Laboratory data

[lab-measured] NaReO4 (I41/a, H0_4 type): unit cell = a = 5.37 Å, c = 11.74 Å
[lab-measured] La0.65Ca0.3Na0.05MnO3 (polycrystal, orthorhombic perovskite, 298 K): unit cell = a = 5.45 Å, b = 5.48 Å, c = 7.69 Å
[lab-measured] Tl2Ba2CuO6 (tetragonal Tl-2201): unit cell = a = 3.86 Å, c = 23.22 Å
[lab-measured] NdCl3(H2O)6 (298 K): unit cell = a = 9.72 Å
[lab-measured] Gd (hcp (α-Gd), 298 K): unit cell = a = 3.64 Å, c = 5.78 Å
[lab-measured] BaZn2Sn2 (P4/nmm, CaBe2Ge2 type): unit cell = a = 4.69 Å, c = 11.33 Å
[lab-measured] OsSbS (arsenopyrite type, 298 K): unit cell = b = 6.15 Å
[lab-measured] CeC (Fm-3m, NaCl type): unit cell = a = 5.13 Å
[lab-measured] CuO (monoclinic): unit cell = a = 4.68 Å, b = 3.42 Å, c = 5.13 Å
[lab-measured] PoBr4 (face-centered cubic): unit cell = a = 5.6 Å
[lab-measured] GeI2 (P-3m1, CdI2 type (C6)): unit cell = c = 6.8 Å
[lab-measured] Fe2SiO4 (olivine, contains 3% MnO): unit cell = a = 4.82 Å, b = 10.48 Å, c = 6.09 Å
[lab-measured] Ni2In3 (P-3m1, δ', D5_13): unit cell = a = 4.39 Å, c = 5.29 Å
[lab-measured] (NH4)2Ce(NO3)6: unit cell = a = 13.07 Å, b = 6.85 Å, c = 8.17 Å
[lab-measured] Ge (300 K): unit cell = a = 5.66 Å
[lab-measured] KI: unit cell = a = 7.06 Å
[lab-measured] MnTiO3 (R-3, pyrophanite, ilmenite type, 298 K): unit cell = a = 5.16 Å, c = 14.18 Å
[lab-measured] La1.5Mg0.5Ni7 (P63/mmc, powder, 2H (Ce2Ni7 type)): unit cell = a = 5.04 Å, c = 24.28 Å
[lab-measured] CuCrSnSe4 (cubic): unit cell = a = 10.69 Å
[lab-measured] Na2Zr(PO4)(CO3)(OH)(H2O)2 (voggite): unit cell = a = 12.26 Å, b = 6.56 Å, c = 11.76 Å
[lab-measured] Na2ThF6 (Fm-3m, α, CaF2 type (C1)): unit cell = a = 5.68 Å
[lab-measured] Nd0.5Ca0.25Sr0.25MnO3 (polycrystal, orthorhombic perovskite): unit cell = a = 5.41 Å, b = 7.63 Å, c = 5.41 Å
[lab-measured] Ca6Nd4(SiO4)6 (P63/m, apatite): unit cell = a = 9.52 Å, c = 7 Å
[lab-measured] U3O7 (α): unit cell = a = 5.46 Å, c = 5.4 Å
[lab-measured] CoVSb (F-43m, C1_b half-Heusler, 298 K): unit cell = a = 5.8 Å
[lab-measured] Mo2N (β, L'6): unit cell = a = 4.19 Å, c = 4.03 Å
[lab-measured] ZnAl2O4 (Fd-3m, spinel): unit cell = a = 8.09 Å
[lab-measured] Sm0.36Ca0.554Sr0.086MnO3 (300 K): unit cell = a = 5.36 Å, b = 5.37 Å, c = 7.57 Å
[lab-measured] FeNi3 (Pm-3m, L1_2): unit cell = a = 3.56 Å
[lab-measured] Al11(La0.27Ce0.51Pr0.06Nd0.16)3 (body-centered orthorhombic, precipitate in die-cast Mg alloy): unit cell = a = 4.5 Å, b = 13.2 Å, c = 9.9 Å
[lab-measured] SiO2 (low cristobalite, tetragonal): unit cell = a = 4.96 Å, c = 6.92 Å
[lab-measured] LiNiPO4 (powder, triphylite-type): unit cell = a = 10.03 Å, b = 5.86 Å, c = 4.68 Å